Measurements on PtGa2 (Fm-3m, C1 (fluorite or antifluorite type)) yield a unit cell of a = 5.91 Å. By experiment, one obtains for TiO2 (brookite, 898 K) a unit cell of a = 9.21 Å, b = 5.47 Å, c = 5.17 Å.